Measurements on SiB6 (298 to 1273 K) yield a linear thermal expansion coefficient of 6 10⁻⁶/K. Measurements on PbSe (473 K) yield a linear thermal expansion coefficient of 19 10⁻⁶/K. By experiment, one obtains for ZrN (mean) a linear thermal expansion coefficient of 7.2 10⁻⁶/K. By experiment, one obtains for Cu0.482Ni0.518 (49.8 wt% Ni, 91 to 273 K) a linear thermal expansion coefficient of 12 10⁻⁶/K.